{"formula": "HgAl2Te4 (defect chalcopyrite, structure assignment marked uncertain)", "source": "experimental", "density [g/cm³]": 5.81}